Reported measurements

As measured, Fe3O4 (Fd-3m, inverse spinel, 293 K) is found to have a thermal conductivity of 6 W/(m K).
As measured, KNO3 (polycrystal, pressed compact, 273 K) is found to have a thermal conductivity of 2.09 W/(m K).
Pb (473 K) was studied experimentally, and its thermal conductivity equals 33.05 W/(m K).
As measured, Al2O3 (hexagonal, 300 K) is found to have a thermal conductivity of 46 W/(m K).
Al (typical value, 298 K) was studied experimentally, and its thermal conductivity equals 230 W/(m K).
Fe (0.1% impurities, 473 K) was studied experimentally, and its thermal conductivity equals 62.3 W/(m K).
As measured, H2O (ice, solid (ice)) is found to have a thermal conductivity of 2.2 W/(m K).
As measured, Mg (173 K) is found to have a thermal conductivity of 161.7 W/(m K).